Experimental results

Researchers measured DyCl3 and found that its melting point is 654 °C.
Researchers measured MoF5 (monoclinic) and found that its melting point is 67 °C.
Researchers measured CdGeP2 and found that its melting point is 790 °C.
Researchers measured Cu2CdSnTe4 (incongruent) and found that its melting point is 470 °C.
Researchers measured H6TeO6 (approximate, mixed monoclinic and cubic forms) and found that its melting point is 136 °C.
Researchers measured GaP (under 32 bar group V vapour pressure) and found that its melting point is 1465 °C.
When CsTiBr3 is measured, the melting point is 885 °C.
When Ga(GaBr4) is measured, the melting point is 166.7 °C.
When LiEuF4 (incongruent) is measured, the melting point is 690 °C.
When K2CrO4 is measured, the melting point is 977 °C.
When CdTe is measured, the melting point is 1100 °C.
Researchers measured N2O5 (solid) and found that its melting point is 37 °C.